Gap
- YbFeO3: 2.1 eV
- YbS: 1.0 eV